| compound | density [g/cm³], experimental |
|---|---|
| Ni3(CO3)(OH)4(H2O)4 (298 K) | 2.6 |
| Nb2SnC (211 MAX phase, theoretical density from lattice parameters) | 8.4 |
| Ca3Al2(SiO4)3 (Ia-3d, grossular, nearly pure natural transparent green gem crystals) | 3.62 |
| Ta3B2 (tetragonal, theoretical density) | 14.92 |
| PbU7O22(H2O)12 (vandendriesscheite) | 5.45 |
| RbCl (Fm-3m, NaCl structure, 295 K) | 2.7985 |
| Gd2O3 (powder, printed as relative density, 288 K) | 7.407 |
| Er2Zr2O7 (Fm-3m, fluorite, theoretical full density) | 7.471 |